Values from experiment

Experiments find that Mg2SiO4 (forsterite, orthorhombic) has a unit cell of a = 4.76 Å, b = 10.21 Å, c = 5.98 Å.
Experiment gives O (α, mC4, 4.2 K) a unit cell of a = 5.4 Å, b = 3.43 Å, c = 5.09 Å.
Experiment gives MgSb2O6 (trirutile) a unit cell of a = 4.63 Å, c = 9.21 Å.
Experiment gives Fe3(PO4)2 (graftonite) a unit cell of a = 8.88 Å, b = 11.17 Å, c = 6.14 Å.
Experiments find that Cu5Zn8 (film, γ, in cold-sprayed Cu-Zn coating, 360 C air) has a unit cell of a = 8.89 Å.
Experiment gives Bi2Sr2CaCu2O8 (orthorhombic) a unit cell of a = 5.41 Å, b = 5.41 Å, c = 30.91 Å.
Experiment gives EuCl2 (powder, PbCl2 type, Pbnm setting, 298 K) a unit cell of c = 4.51 Å.
Experiments find that TaB (Bf) has a unit cell of a = 3.29 Å, c = 3.17 Å.
Experiments find that DyInAu (P-62m, powder, Fe2P type) has a unit cell of a = 7.67 Å.
Experiment gives Rb3Ti2Br9 (hexagonal) a unit cell of a = 7.4 Å, c = 18.36 Å.
Experiments find that Hf2K(PO4)3 (R-3c, rhombohedral) has a unit cell of a = 8.68 Å, c = 23.71 Å.
Experiment gives Tb2Ni3B6 (298 K) a unit cell of a = 7.72 Å, b = 8.64 Å, c = 3.48 Å.
Experiments find that Cu2(OH)3Cl (II alpha) has a unit cell of a = 5.65 Å, b = 6.11 Å, c = 5.73 Å.
Experiments find that ReCl4 (monoclinic, Re2Cl9 pairs in chains) has a unit cell of a = 6.37 Å, b = 6.28 Å, c = 12.16 Å.
Experiment gives MoC (P-6m2, γ, Bh) a unit cell of a = 2.91 Å, c = 2.82 Å.
Experiment gives K2CrO4 (orthorhombic) a unit cell of a = 5.92 Å, b = 10.4 Å, c = 7.61 Å.
Experiments find that Dy (P63/mmc, hcp, 293 K) has a unit cell of a = 3.58 Å, c = 5.66 Å.
Experiment gives NH4H2PO4 (293 K) a unit cell of a = 7.5 Å, c = 7.55 Å.
Experiment gives ZnTe (sphalerite, 298 K) a unit cell of a = 6.1 Å.
Experiments find that PbCuAl2(SO4)2(OH)6 (R-3m, osarizawaite) has a unit cell of a = 7.08 Å, c = 17.25 Å.
Experiment gives La2Ni7 (P63/mmc, Ce2Ni7 type, 293 K) a unit cell of a = 5.06 Å, c = 24.73 Å.
Experiments find that Ba2In2O5 (I4cm, tetragonal, intermediate phase, reported at 925-1040 C) has a unit cell of a = 6.04 Å, c = 17.07 Å.
Experiment gives AgCl (cF8) a unit cell of a = 5.55 Å.
Experiments find that CsSc(SO4)2 (P321, powder, trigonal, anhydrous alum type) has a unit cell of c = 8.71 Å.